compound	extinction coefficient (measured)
Ni (at 476.8 nm)	2.81
LiNbO3 (at 100000 nm, in the basal plane)	0.7
MoO3 (film, at 400 nm, CVD on Si at 200 °C, effective value)	0.1
Si (at 365 nm)	2.61